Values from experiment

Q: What band gap has been measured for NaTaO3?
A: 3.8 eV.

Task: give the experimental result for BiOCl (P4/nmm, matlockite, indirect, approximate value).
Answer: band gap 3.2 eV